Table 1. Band-gap energy of some solids
Material	E_g (eV)
europium(II,III) sulfide (Eu3S4)	1.7
HgEuSnS4	2.14